Experimental results

By experiment, one obtains for Ga (film, 2p3/2, for Ga) a core-level binding energy of 1116.8 eV. By experiment, one obtains for Si (2p, Si substrate seen through etched hafnium silicate film, for Si) a core-level binding energy of 99.35 eV.